Measured properties

formula, source, Poisson's ratio
"Al2O3 (polycrystal, hexagonal, high-purity, porosity below 5%, 298 K)", measured, 0.26
"Y (P63/mmc, hcp)", measured, 0.26
ZnSe, measured, 0.3
"H2O (hexagonal ice, Hill average from single-crystal elastic constants, 250 K)", measured, 0.33
"W (polycrystal, bcc, cast, 1170 K)", measured, 0.28
Au (300 K), measured, 0.42
Pr, measured, 0.28
"Pd (annealed, 296 K)", measured, 0.39